ZrFe2 (Fd-3m, MgCu2 type) by measurement -> Curie temperature 633 K
TbFe4As12 (Im-3, filled skutterudite) by measurement -> Curie temperature 38 K
Lu3Fe5O12 (Ia-3d, garnet) by measurement -> Curie temperature 548 K
MnB2 by measurement -> Curie temperature 140 K
MnNiSi0.6Ge0.4 by measurement -> Curie temperature 520 K
YFe12 by measurement -> Curie temperature 483 K
Co (hcp at low temperature, fcc at high temperature) by measurement -> Curie temperature 1388 K
Fe2O3 (powder, γ, cubic spinel structure) by measurement -> Curie temperature 860 K
Ni49.95Mn25.9Ga20.2Co3.9 (I4/mmm, polycrystal, non-modulated tetragonal martensite, quenched from 1173 K) by measurement -> Curie temperature 325 K
Fe (solid sphere specimen, purified iron) by measurement -> Curie temperature 1044.1 K
DyCo4B by measurement -> Curie temperature 427 K
Sr2CrReO6 (perovskite) by measurement -> Curie temperature 620 K